Experiment gives Ga2O3 (Al2O3 by ALD, with Al2O3, Ga2O3's edge is higher) a size of the valence band offset of 0.07 eV.
Experiment gives Al0.5Ga0.5As (with GaAs) a size of the valence band offset of 0.21 eV.
Experiments find that Ge ((110) face, Ge grown on GaAs at 425 °C, with GaAs, Ge's edge is higher) has a size of the valence band offset of 0.53 eV.
Experiments find that Al0.27Ga0.73As (with GaAs) has a size of the valence band offset of 0.122 eV.
Experiment gives SrTiO3 (with BaSnO3, SrTiO3's edge is higher) a size of the valence band offset of 0.28 eV.
Experiment gives GaSe (with Ge) a size of the valence band offset of 0.83 eV.
Experiment gives AlN (with InN) a size of the valence band offset of 1.81 eV.
Experiment gives CuI (with (Al0.14Ga0.86)2O3) a size of the valence band offset of 0.05 eV.
Experiments find that Al0.48In0.52As (with In0.53Ga0.47As, In0.53Ga0.47As's edge is higher) has a size of the valence band offset of 0.24 eV.
Experiments find that (Al0.35Ga0.65)2O3 (film, Al2O3 deposited by ALD, with Al2O3, (Al0.35Ga0.65)2O3's edge is higher) has a size of the valence band offset of 0.28 eV.
Experiment gives AlSb (multiple quantum well, with GaSb) a size of the valence band offset of 0.45 eV.
Experiment gives In0.53Ga0.47As (with InP, In0.53Ga0.47As's edge is higher) a size of the valence band offset of 0.4 eV.
Experiments find that SiO2 (amorphous, film, approximate value, with Si) has a size of the valence band offset of 4.6 eV.
Experiments find that CdS (with Si, Si's edge is higher) has a size of the valence band offset of 1.55 eV.
Experiments find that ZnSe (film, (001) face, lowest value, tuned by interface Ga/As ratio (1.0 to 2.8), with GaAs) has a size of the valence band offset of 0.6 eV.
Experiments find that GaSb (with Si, Si's edge is higher) has a size of the valence band offset of 0.05 eV.